When Pb3Bi2S6 (total, n-type, 800 K) is measured, the thermal conductivity is 1 W/(m K).
Researchers measured Mg (194 K) and found that its thermal conductivity is 156 W/(m K).
When Na0.005K0.005Sn0.99Se (polycrystal, p-type, perpendicular to pressing direction, 773 K) is measured, the thermal conductivity is 0.32 W/(m K).
When Cu (specimen 3, 326 K) is measured, the thermal conductivity is 360.3 W/(m K).
When Mg (273 to 373 K) is measured, the thermal conductivity is 153.4 W/(m K).
Researchers measured Ga2O3 (β, Sn-doped, along [100], 298 K) and found that its thermal conductivity is 10.9 W/(m K).
Researchers measured PuO2 (Fm-3m, CaF2 type, 298 K) and found that its thermal conductivity is 6.3 W/(m K).
When GaAs (F-43m, zincblende) is measured, the thermal conductivity is 52 W/(m K).
Researchers measured Ne (solid, 5 K) and found that its thermal conductivity is 3.5 W/(m K).
When SrCl2 (ceramic, hot pressed with 3 vol% TiO2, corrected for TiO2 and radiation, 399.04 K) is measured, the thermal conductivity is 1.5765 W/(m K).
When SiO2 (quartz, along c, 773 K) is measured, the thermal conductivity is 3.56 W/(m K).
Researchers measured Cu (773 K) and found that its thermal conductivity is 373 W/(m K).
Researchers measured CrSi2 (doped thermoelectric material) and found that its thermal conductivity is 10 W/(m K).
When ZnO (approximate value, 1073 K) is measured, the thermal conductivity is 5.3 W/(m K).
When Ar (solid, 84 K) is measured, the thermal conductivity is 0.4 W/(m K).
Researchers measured K (bcc, 293 K) and found that its thermal conductivity is 108.3 W/(m K).